As measured, Mg3TeO6 (rhombohedral Mg3TeO6 type) is found to have a unit cell of a = 8.597 Å, c = 10.316 Å. YFe2Si2 (I4/mmm, ThCr2Si2 type) was studied experimentally, and its unit cell equals a = 3.907 Å, c = 9.927 Å. CaMgAl(PO4)2(OH)(H2O)4 (overite) was studied experimentally, and its unit cell equals a = 14.723 Å, b = 18.746 Å, c = 7.107 Å. Bi10Ti0.5Nb5W0.5O30 (Aurivillius m=1.5, orthorhombic) was studied experimentally, and its unit cell equals a = 5.45 Å, b = 5.454 Å, c = 20.938 Å. SrZnSnSe4 (orthorhombic) was studied experimentally, and its unit cell equals a = 21.698 Å, b = 21.873 Å, c = 13.11 Å. As measured, Sr2MoO4 (I4/mmm, K2MgF4 type) is found to have a unit cell of a = 3.92 Å, c = 12.84 Å. CePt2In7 (I4/mmm) was studied experimentally, and its unit cell equals a = 4.602 Å, c = 21.601 Å. Al5Pt (decagonal quasicrystal, rounded period along tenfold axis, along c) was studied experimentally, and its unit cell equals c = 16 Å. Pb9As13S28 (liveingite, monoclinic) was studied experimentally, and its unit cell equals c = 7.91 Å. UIn3 (Pm-3m, polycrystal, Cu3Au type, 298 K) was studied experimentally, and its unit cell equals a = 4.601 Å. As measured, DyMn2O5 (298 K) is found to have a unit cell of b = 8.49 Å. As measured, La(OH)2Cl (1s monoclinic) is found to have a unit cell of a = 6.293 Å.